{"formula": "Cr (Im-3m, bcc, 293 K)", "source": "measured", "resistivity [μΩ cm]": 12}
{"formula": "Nb (273 K)", "source": "measured", "resistivity [μΩ cm]": 14}
{"formula": "SrVO3 (perovskite, 300 K)", "source": "measured", "resistivity [μΩ cm]": 30}
{"formula": "Nb (ideal resistivity, 150 K)", "source": "measured", "resistivity [μΩ cm]": 6.8}
{"formula": "Rh (273 K)", "source": "measured", "resistivity [μΩ cm]": 4.7}
{"formula": "Ta (773 K)", "source": "measured", "resistivity [μΩ cm]": 32}
{"formula": "Zn (along c, 293 K)", "source": "measured", "resistivity [μΩ cm]": 6.2}
{"formula": "Co (electrical conductivity, 273 K)", "source": "measured", "resistivity [μΩ cm]": 6.2}
{"formula": "Rh (Fm-3m, fcc, 273 K)", "source": "measured", "resistivity [μΩ cm]": 4.3}
{"formula": "Rb (ideal pure strain-free limit, residual resistivity subtracted, 273 K)", "source": "measured", "resistivity [μΩ cm]": 12}
{"formula": "Lu (298 K)", "source": "measured", "resistivity [μΩ cm]": 59}
{"formula": "Sn (electrical conductivity, 373 K)", "source": "measured", "resistivity [μΩ cm]": 16}
{"formula": "Pt (conductivity, 293 K)", "source": "measured", "resistivity [μΩ cm]": 9.8}
{"formula": "Dy (hexagonal, along c, 298 K)", "source": "measured", "resistivity [μΩ cm]": 77}
{"formula": "PdSi (film, electron-beam reacted thin film, about 2730 A, trace of Pd2Si)", "source": "measured", "resistivity [μΩ cm]": 20}
{"formula": "Ag (conductivity, 298 K)", "source": "measured", "resistivity [μΩ cm]": 1.6}